Laboratory data

| composition | unit cell, experimental |
|---|---|
| AgCd2AlS4 (hexagonal) | a = 4.134 Å, c = 6.723 Å |
| Fe3O4 (Fd-3m, spinel, cubic phase, above Verwey transition) | a = 8.394 Å |
| NaCoF3 (orthorhombic perovskite) | a = 5.607 Å, b = 7.79 Å, c = 5.428 Å |
| NbSe2 (4H) | a = 3.439 Å, c = 25.188 Å |
| Pb3SO6 (β, monoclinic, 300 K) | a = 7.194 Å, b = 5.794 Å, c = 8.064 Å |
| YBa2Cu3O7 (nominal O7) | a = 3.824 Å |
| NdFe12B6 (R-3m, SrNi12B6 type, metastable, alpha-Fe and Nd5Fe18B18 impurities, 298 K) | a = 9.586 Å, c = 7.551 Å |
| Ir0.49Al0.51 (Pm-3m, polycrystal, B2, Al-rich, reactive hot pressed) | a = 2.981 Å |
| Sb2MgO4 | c = 5.919 Å |
| CsEuSiS4 (orthorhombic) | a = 6.388 Å, b = 6.71 Å, c = 17.732 Å |
| Cu8Bi12S22 (hodrushite, A2/m setting) | a = 27.205 Å, b = 3.927 Å, c = 17.575 Å |
| TiPd2 (orthorhombically distorted MoSi2 type) | a = 3.41 Å, b = 3.07 Å, c = 8.56 Å |
| YbB6 (Pm-3m, CaB6 type) | a = 4.143 Å |
| PbBi2Te2S2 (aleksite, trigonal) | a = 4.238 Å |
| InSb (300 K) | a = 6.48 Å |
| ThN (Fm-3m, NaCl type) | a = 5.16 Å |
| KBH4 (Fm-3m) | a = 6.728 Å |
| BiSeI (BiSCl type) | a = 8.71 Å, b = 4.19 Å, c = 10.54 Å |
| Ni3Al2SiO8 (phase V, quenched from high pressure) | a = 5.665 Å, b = 8.59 Å, c = 8.097 Å |
| GdFe4Al8 (I4/mmm, ThMn12 type) | a = 8.75 Å, c = 5.01 Å |
| Cu0.5In2.5S4 (spinel) | a = 10.698 Å |
| Al8Fe4La (I4/mmm, tetragonal) | a = 8.9 Å |
| Lu2NiSn6 | a = 4.301 Å, b = 22.78 Å, c = 4.366 Å |
| VC | a = 4.154 Å |